Measured properties

[experimental] Fe (Im-3m, α, ferromagnetic, for Ni, 873 to 953 K): activation energy of diffusion = 245.8 kJ/mol
[experimental] ZrO2 (for Zr): activation energy of diffusion = 389 kJ/mol
[experimental] Cu0.702Ni0.093Zn0.205 (polycrystal, for Zn): activation energy of diffusion = 196.4 kJ/mol
[experimental] Fe (Fm-3m, γ (fcc), for Cu, 1073 to 1473 K): activation energy of diffusion = 253 kJ/mol
[experimental] CrFeCoNi (fcc, tracer diffusion, for Cr): activation energy of diffusion = 323 kJ/mol
[experimental] Mg (hcp, for Mg): activation energy of diffusion = 136 kJ/mol
[experimental] H2O (ice, self-diffusion of water molecules, for H2O): activation energy of diffusion = 56 kJ/mol
[experimental] Pb (for Ni, 480 to 870 K): activation energy of diffusion = 44.4 kJ/mol
[experimental] Au (fcc, divacancy term of two-exponential fit, for Au): activation energy of diffusion = 229 kJ/mol
[experimental] CuAl (film, η2, from interdiffusion in Cu-Al thin-film double layers, for Al, 433 to 523 K): activation energy of diffusion = 68 kJ/mol
[experimental] Ti (film, 7 nm barrier film between Cu and Si, for Cu): activation energy of diffusion = 110 kJ/mol
[experimental] Au (polycrystal, for Pt, 973 to 1273 K): activation energy of diffusion = 201.4 kJ/mol
[experimental] TiB (along whisker axis, for B): activation energy of diffusion = 190.4 kJ/mol
[experimental] Ti (P63/mmc, α, in Ti-5Sn-3Y alloy, for Y, 1033 to 1113 K): activation energy of diffusion = 272 kJ/mol
[experimental] Fe0.94Zn0.06 (α, chemical diffusion, paramagnetic region, for Zn, 1072 to 1169 K): activation energy of diffusion = 239.9 kJ/mol
[experimental] Fe (α, dilute, below 1800 K, for C): activation energy of diffusion = 76 kJ/mol
[experimental] SiO2 (amorphous, 30Si tracer, for Si, 1373 to 1673 K): activation energy of diffusion = 579 kJ/mol
[experimental] Ti (P63/mmc, α (hcp), for H): activation energy of diffusion = 51.9 kJ/mol
[experimental] U (γ, for U, 1050 to 1300 K): activation energy of diffusion = 113 kJ/mol
[experimental] Ag0.864Cd0.136 (for Cd, 773 to 1173 K): activation energy of diffusion = 161.7 kJ/mol
[experimental] Fe0.8078Ni0.1922 (polycrystal, for Ni, 1193 to 1513 K): activation energy of diffusion = 281.8 kJ/mol
[experimental] Au (for Fe, 973 to 1323 K): activation energy of diffusion = 173 kJ/mol
[experimental] CaAl2Si4O12(H2O)6 (chabazite, intrinsic diffusion, slightly dehydrated crystal, for H2O): activation energy of diffusion = 28 kJ/mol
[experimental] Fe (γ, for N): activation energy of diffusion = 146 kJ/mol